Laboratory data

Task: give the experimental result for Ti (Im-3m, β, for C).
Answer: activation energy of diffusion 48.4 kcal/mol

Q: What activation energy of diffusion has been measured for Nb (polycrystal, for Mo, 1998 to 2455 K)?
A: 122 kcal/mol.

Task: give the experimental result for Ni (polycrystal, for Ni, 1173 to 1523 K).
Answer: activation energy of diffusion 66.8 kcal/mol

Q: What activation energy of diffusion has been measured for Th (α, for Th, 1373 to 1673 K)?
A: 82.8 kcal/mol.

Task: give the experimental result for Ti (polycrystal, beta, high-energy term of two-exponential fit, for Co, 1173 to 1873 K).
Answer: activation energy of diffusion 52.5 kcal/mol

Q: What activation energy of diffusion has been measured for Cr0.0202Fe0.9798 (polycrystal, fcc, for Ni)?
A: 65.58 kcal/mol.

Q: What activation energy of diffusion has been measured for V (Im-3m, bcc, high-temperature term of two-exponential fit, for V)?
A: 85.7 kcal/mol.

Q: What activation energy of diffusion has been measured for U (Im-3m, polycrystal, γ, for Cu, 1060 to 1312 K)?
A: 24.06 kcal/mol.

Task: give the experimental result for Cu2O (polycrystal, for Cu, 1073 to 1323 K).
Answer: activation energy of diffusion 36.1 kcal/mol

Task: give the experimental result for Ag0.859Al0.141 (polycrystal, for Ag, 973 to 1123 K).
Answer: activation energy of diffusion 41.2 kcal/mol

Q: What activation energy of diffusion has been measured for W (bcc, for W)?
A: 136 kcal/mol.

Task: give the experimental result for U (Im-3m, γ, for Nb).
Answer: activation energy of diffusion 39.7 kcal/mol